Measured properties

composition, source, isomer shift [mm/s]
"LiI (relative to ZnTe, 129I centre shift, for I)", lab-measured, -0.38
"Bi0.475Dy0.025Pb0.5Fe0.75Nb0.25O3 (P4mm, ceramic, tetragonal perovskite, against pure iron at 300 K; subspectrum S3, for Fe, 77 K)", lab-measured, 0.52
"EuCl2 (relative to Sm2O3, 151Eu 21.6 keV, for Eu)", lab-measured, -13
"Fe75P15C10 (amorphous, average, relative to pure iron, for Fe, 298 K)", lab-measured, 0.22
"NaSn2F5 (against alpha-Sn, for Sn, 80 K)", lab-measured, 1.3
"GeI4 (129I, relative to ZnTe, for I, 85 K)", lab-measured, 0.48
"Y2Fe14B (4c site, vs alpha-Fe, for Fe, 298 K)", lab-measured, -0.06
"CoFeF5(H2O)2 (powder, inverse weberite, Fe3+ site, relative to metallic iron at 300 K, for Fe)", lab-measured, 0.45